Laboratory data

composition & method & bond length [Å] \\
\hline
Cu3.66Mo6S8 (average M-M distance within the M6 cluster, for Mo-Mo) & experiment & 2.67 \\
MnNi0.92GeIn0.08 (for Ge-Ni, 298 K) & experiment & 2.36 \\
Cu(NH3)6Cl2 (tetragonal, four short bonds of elongated octahedron, for Cu-N) & experiment & 2.1 \\
Mn3(Co(CN)6)2(H2O)13 (Fm-3m, for C-N) & experiment & 1.136 \\
EuC6 (in-plane Eu-Eu nearest-neighbour distance, for Eu-Eu, in the basal plane) & experiment & 4.31 \\
B (tetragonal, for B-B, 298 K) & experiment & 1.624 \\
LiTl (Pm-3m, CsCl type, for Li-Tl) & experiment & 2.97 \\
V2GeC (P63/mmc, H-phase, for V-Ge) & experiment & 2.65 \\